Experimental results

- EuC2 (face-centred cubic): unit cell (measured) a = 5.961 Å
- CrN (Fm-3m, rock salt): unit cell (measured) a = 4.15 Å
- NpFe2 (polycrystal, Laves phase): unit cell (measured) a = 7.144 Å
- Ta4N (orthorhombic): unit cell (measured) a = 5.16 Å, b = 3.11 Å
- Pb3O4 (P42/mbc, minium): unit cell (measured) a = 8.8 Å, c = 6.56 Å
- U2O2Te (tetragonal): unit cell (measured) a = 3.964 Å, c = 12.564 Å
- CoAsS (P213, cobaltite, NiSbS type, 298 K): unit cell (measured) a = 5.6 Å
- Ca2SiO4 (γ, olivine, 298 K): unit cell (measured) a = 5.091 Å, c = 6.782 Å
- TlNd3N (Pm-3m, cubic antiperovskite): unit cell (measured) a = 4.957 Å
- Cu2Al2(AsO4)2(OH)4(H2O) (luetheite): unit cell (measured) a = 14.743 Å, b = 5.093 Å, c = 5.598 Å
- LiH2PO3: unit cell (measured) a = 5.17 Å, b = 11 Å, c = 5.06 Å
- Ba3MgNb2O9 (ceramic, hexagonal perovskite): unit cell (measured) a = 5.77 Å, c = 7.08 Å
- Ni0.5Fe0.5 (Fm-3m, film, fcc, 298 K): unit cell (measured) a = 3.621 Å
- BeCu (bcc): unit cell (measured) a = 2.7 Å
- WCoB (polycrystal, TiNiSi type): unit cell (measured) a = 5.724 Å, b = 3.24 Å, c = 6.632 Å
- AlAu4 (β', cP20): unit cell (measured) a = 6.92 Å
- NaBaPO4 (tetragonal): unit cell (measured) a = 7.976 Å, c = 8.287 Å
- CaSO4(H2O)2 (gypsum): unit cell (measured) a = 5.67 Å, b = 15.201 Å, c = 6.533 Å
- PtO2 (P-3m1): unit cell (measured) a = 3.1 Å, c = 4.14 Å
- UCo2Ge2 (HT modification): unit cell (measured) a = 4.043 Å, c = 9.295 Å
- LiGeTe2 (triclinic): unit cell (measured) a = 7.255 Å, b = 9.132 Å, c = 11.34 Å
- Ge12Sb2Te15 (trigonal): unit cell (measured) c = 10.397 Å
- Sr2AlH7 (monoclinic): unit cell (measured) a = 12.575 Å, b = 9.799 Å, c = 7.991 Å
- Pd2Si (hexagonal superstructure of Fe2P type, superstructure cell): unit cell (measured) a = 13.055 Å, c = 27.49 Å
- PbAl3(PO4)2(OH)5(H2O) (plumbogummite): unit cell (measured) a = 7.039 Å
- Sr9Al6O18 (300 K): unit cell (measured) a = 15.848 Å
- ZnSe: unit cell (measured) a = 5.65 Å
- NH4Br (powder, CsCl type, 301 K): unit cell (measured) a = 4.06 Å
- In2Se3 (film, γ): unit cell (measured) a = 7.128 Å, c = 19.384 Å
- NaHSi2O5(H2O) (grumantite): unit cell (measured) a = 15.979 Å, b = 18.25 Å, c = 7.16 Å
- Cu2CoGeSe4 (orthorhombic): unit cell (measured) a = 5.601 Å
- LaTiO3 (GdFeO3 type, Pbnm setting): unit cell (measured) a = 5.637 Å, b = 5.619 Å, c = 7.916 Å